| formula | Néel temperature [K], lab-measured |
|---|---|
| PrVO3 (distorted perovskite, V sublattice, onset of weak ferromagnetism) | 150 |
| RbMnF3 | 83 |